By experiment, one obtains for Pb3(PO4)2 (at 589 nm, along c) a refractive index of 1.9364.

By experiment, one obtains for Y3Al5O12 (at 550 nm, Ce-activated) a refractive index of 1.82.

Measurements on Sr(OH)2(H2O)8 (at 589 nm, tetragonal, along c) yield a refractive index of 1.476.

Measurements on Ag3SbS3 (pyrargyrite, red light, along c) yield a refractive index of 2.881.

By experiment, one obtains for TiO2 (I41/amd, anatase, pigment average, visible) a refractive index of 2.55.

By experiment, one obtains for Fe3B7O13Cl (R3c, at 589 nm, congolite, in the basal plane) a refractive index of 1.755.

By experiment, one obtains for Ge (amorphous, film, at 12400 nm, sputtered at 625 K) a refractive index of 4.13.

Measurements on Na0.33Al1.67Mg0.33Si4O10(OH)2(H2O)4 (at 589 nm, montmorillonite, middle principal value) yield a refractive index of 1.513.

Measurements on (ZrO2)0.83(Y2O3)0.17 (at 632.8 nm, cubic) yield a refractive index of 2.0826.

Measurements on Ge (at about 1-5 um) yield a refractive index of 4.

By experiment, one obtains for SrTiO3 (at 589 nm, cubic, synthetic) a refractive index of 2.41.

Measurements on FeSiO3 (Pbca, at 589 nm, orthopyroxene, least principal value) yield a refractive index of 1.768.

By experiment, one obtains for K3Li2Nb5O15 (at 532 nm, tetragonal tungsten bronze, in the basal plane) a refractive index of 2.326.

Measurements on Fe2S4O15(H2O)9 (at 589 nm, rhomboclase, least principal value) yield a refractive index of 1.533.

By experiment, one obtains for NaBeSi3O7(OH) (at 589 nm, eudidymite, middle principal value) a refractive index of 1.546.

By experiment, one obtains for Ta2O5 (film, at 550 nm, wavelength approximate) a refractive index of 2.1.

Measurements on ZnO (visible) yield a refractive index of 2.

By experiment, one obtains for NaCl (Fm-3m, at 1500 nm, rock salt) a refractive index of 1.528.

By experiment, one obtains for CaSO4(H2O)2 (at 671 nm, gypsum, greatest principal value, 378 K) a refractive index of 1.5243.

Measurements on KCl (Fm-3m, at 9429 nm, sylvite, 291 K) yield a refractive index of 1.4587.

Measurements on MgS (Fm-3m, at 589 nm, halite structure) yield a refractive index of 2.27.

Measurements on NaF (at 300 nm) yield a refractive index of 1.3424.

By experiment, one obtains for GaSb (at the band gap energy) a refractive index of 3.92.

By experiment, one obtains for InAs (F-43m, zincblende, 300 K) a refractive index of 3.52.